Measured properties

When CaCO3 (P63/mmc, vaterite, proposed hexagonal subcell, P6_3/mmc) is measured, the unit cell is a = 4.13 Å, c = 8.49 Å.
When SnBi6Te10 (trigonal, along a) is measured, the unit cell is a = 4.39 Å.
When NaNb6Cl12O2 (powder) is measured, the unit cell is a = 6.74 Å, b = 11.6 Å, c = 12.45 Å.
Researchers measured KNa2 (P63/mmc, MgZn2 type (C14)) and found that its unit cell is a = 7.5 Å, c = 12.3 Å.
When K0.66Sn4.82Bi11.18Se22 is measured, the unit cell is a = 15.78 Å, b = 4.17 Å, c = 17.36 Å.
When Cu0.791Al0.178Fe0.021Mn0.006Ni0.004 (film, α, cF4) is measured, the unit cell is a = 3.65 Å.
When Cd(OH)1.4Br0.6 (R-3m, C19 type) is measured, the unit cell is a = 3.56 Å.
Researchers measured CdSe (hP4) and found that its unit cell is a = 4.31 Å.
Researchers measured CuInGeS4 (cubic) and found that its unit cell is a = 10.55 Å.
Researchers measured Ga2Se3 (α, sphalerite) and found that its unit cell is a = 5.43 Å.
Researchers measured Li1.02Mn1.95Co0.02Y0.01Ga0.01O4 (Fd-3m, powder, spinel) and found that its unit cell is a = 8.21 Å.
Researchers measured Cu2CoSiS4 (I-42m, stannite, 300 K) and found that its unit cell is a = 5.27 Å, c = 10.33 Å.
When Cu2Cl(OH)3 (botallackite) is measured, the unit cell is a = 5.71 Å, b = 6.12 Å, c = 5.63 Å.
When YBa2Cu3O6.67 is measured, the unit cell is a = 3.83 Å, b = 3.89 Å, c = 11.74 Å.
Researchers measured (Cr0.30Fe0.70)1.22Sb (P63/mmc, partially filled Ni2In type) and found that its unit cell is a = 4.16 Å, c = 5.27 Å.
When Li3N (hexagonal) is measured, the unit cell is a = 3.66 Å.
When Ca2Al(OH)7(H2O)3 (hydrocalumite) is measured, the unit cell is a = 9.6 Å, b = 11.4 Å, c = 16.84 Å.
When KLaF4 (Fm-3m, α, cubic fluorite type, unannealed, metal atoms statistically distributed) is measured, the unit cell is a = 5.94 Å.
When ZrP (β, hexagonal) is measured, the unit cell is a = 3.68 Å, c = 12.55 Å.
Researchers measured LaAlO3 (fcc, doubled pseudocubic cell) and found that its unit cell is a = 7.58 Å.
Researchers measured ZnSnO3 (R-3, powder, ilmenite) and found that its unit cell is a = 5.28 Å, c = 14.09 Å.
Researchers measured H2 (hex) and found that its unit cell is a = 3.75 Å.
When Na9.7C60 (fcc) is measured, the unit cell is a = 14.59 Å.
When NaCa3(UO2)(CO3)3(SO4)F(H2O)10 (schröckingerite, triclinic cell) is measured, the unit cell is a = 9.6 Å, b = 9.62 Å, c = 14.46 Å.
When TlBr (Pm-3m) is measured, the unit cell is a = 3.98 Å.
Researchers measured SnP2O7 (K6_1 type) and found that its unit cell is a = 8 Å.
When Ce0.83Sm0.17O1.915 (Fm-3m, powder, fluorite) is measured, the unit cell is a = 5.43 Å.
When CrLaS3 (triclinic, average cell of layered misfit structure) is measured, the unit cell is a = 5.94 Å, b = 17.2 Å, c = 66.2 Å.
When La3Ni13B2 (P6/mmm, 298 K) is measured, the unit cell is a = 5.07 Å.
When Si3N4 (P63/m, ceramic, β, hot-pressed with Y2O3 additive) is measured, the unit cell is a = 7.61 Å, c = 2.91 Å.
When Al0.55Dy3(Si0.34Al0.66)S7 (hexagonal) is measured, the unit cell is a = 9.78 Å, c = 5.85 Å.
Researchers measured HoMn2O5 (1.5 K) and found that its unit cell is a = 7.33 Å, b = 8.49 Å, c = 5.68 Å.